MgO (at 486.1 nm) was studied experimentally, and its refractive index equals 1.7475.

As measured, Fe2(SO4)3(H2O)10 (at 589 nm, quenstedtite, least principal value) is found to have a refractive index of 1.547.

MgF2 (polycrystal, at 1000 nm, Irtran 1) was studied experimentally, and its refractive index equals 1.378.

As measured, CuSO4(H2O)5 (at 589 nm) is found to have a refractive index of 1.52.

CdTe (at 1500 nm, cubic, 300 K) was studied experimentally, and its refractive index equals 2.742.

As measured, Na3AsO4(H2O)12 (at 589 nm, trigonal, along c) is found to have a refractive index of 1.466.

As measured, SrCO3 (Pnma, at 589 nm, strontianite, least principal value) is found to have a refractive index of 1.52.

PbSbO2Cl (at 671 nm, greatest principal value) was studied experimentally, and its refractive index equals 2.4.